Laboratory data

In the laboratory, SiC (P63mc, 6H, Al-doped, 5e19 cm-3 aluminium, in the basal plane, 300 K) shows a thermal conductivity of 2.3 W/(cm K).
In the laboratory, KH2PO4 (tetragonal, along c, 350.2 K) shows a thermal conductivity of 0.013 W/(cm K).
In the laboratory, InP (polycrystal, n-type, n = 2e16 cm-3 at 77 K, 298 K) shows a thermal conductivity of 0.7 W/(cm K).
In the laboratory, W (at least 99.9% pure, 1600 K) shows a thermal conductivity of 1.1 W/(cm K).
In the laboratory, SiO2 (amorphous, fused silica, 373 K) shows a thermal conductivity of 0.016 W/(cm K).
According to lab measurements, Si has a thermal conductivity of 1.3 W/(cm K).
According to lab measurements, Cu2O (fused from sintered pieces in oxygen, 353.2 K) has a thermal conductivity of 0.052 W/(cm K).
In the laboratory, C (Fd-3m, diamond, approximate, highest reported value, 300 K) shows a thermal conductivity of 25 W/(cm K).